Reported measurements

In the laboratory, Ag3SbS3 (at 589 nm, pyrargyrite, along c) shows a reflectance of 26.5 %.
In the laboratory, CuBiS2 (Pnma, at 580 nm, emplectite, R1, lower polarised reflectance) shows a reflectance of 37 %.